Measured properties

Measurements on GdCo3Cu2 (4.2 K) yield a saturation moment per atom of 0.41 μB. By experiment, one obtains for CoCr2O4 (measured at 10 kOe, 4.2 K) a saturation moment per atom of 0.026 μB. By experiment, one obtains for Fe0.4Ni0.6 a saturation moment per atom of 1.4 μB. Measurements on Er (along easy axis, conical ferromagnetic spiral) yield a saturation moment per atom of 8 μB. Measurements on GdFeNi4 yield a saturation moment per atom of 0.54 μB.